formula	cohesive energy (experimental) [eV per atom]
Li (Im-3m, bcc, enthalpy of sublimation)	1.6
Hf (heat of sublimation at 298 K, 298 K)	6.3
VN (Fm-3m, NaCl type)	6.2
Tl (heat of atomization)	1.9
AlAs	3.9
WF4	4.9
Re (P63/mmc, hcp)	8
Pb	2
F (solid, at 298.15 K or melting point, whichever is lower)	0.87
Ir (standard sublimation enthalpy)	6.9
Be (heat of atomization)	3.3
Co (heat of vaporisation to atoms)	4.4